Laboratory data

composition	thermal conductivity (experimental) [W/(m K)]
SiO2 (amorphous, film, sputtered, density 2210 kg/m3, 298 K)	1.22
Pb (373 K)	32
K2Bi8Se13 (polycrystal, β, total, undoped, 298 K)	1.28
Ca3Al2Si3O12 (grossular, natural, 298 K)	5.65
Ba2YbAlO5 (lattice part, 298 K)	1.4
SiO2 (amorphous, Type IV, dry synthetic, 273 to 573 K)	1.38
Pt (150 K)	74
AlSb (F-43m, zincblende, 298 K)	57
Al (solid at the melting point)	211
Cu (1273 K)	330
MgO	44
Sn (polycrystal, pure, cast, 223 K)	70.3
NbC (773 K)	22
ThS (corrected to 100% density, 573 K)	35.9
GaAs (lattice part)	52.3
MgO (ceramic, 1273 K)	7.1